{"formula": "PbMn0.02Nb0.04Zr0.423Ti0.517O3 (film, tetragonal perovskite, c-axis single-crystal film on MgO, along c)", "source": "measured", "static permittivity": 260}
{"formula": "KAlSi2O6 (leucite, above 1 MHz)", "source": "measured", "static permittivity": 7.13}